Experimental results

In the laboratory, Mg0.8Fe0.2SiO3 (bronzite, along [100]) shows a longitudinal speed of sound of 8.254 km/s.
According to lab measurements, Cu (Fm-3m, polycrystal, fcc) has a longitudinal speed of sound of 4.749 km/s.
According to lab measurements, TiO2 (298 K) has a longitudinal speed of sound of 9.26 km/s.
According to lab measurements, BaF2 (Fm-3m, polycrystal, fluorite) has a longitudinal speed of sound of 4.35 km/s.
According to lab measurements, Na0.44Ca0.56Al1.56Si2.44O8 (plagioclase, along [100]) has a longitudinal speed of sound of 6.1 km/s.
In the laboratory, KCl (along [110], 298 K) shows a longitudinal speed of sound of 4.1 km/s.
According to lab measurements, CaMgSi2O6 (diopside, along [001]) has a longitudinal speed of sound of 8.6 km/s.
In the laboratory, SiC shows a longitudinal speed of sound of 11.73 km/s.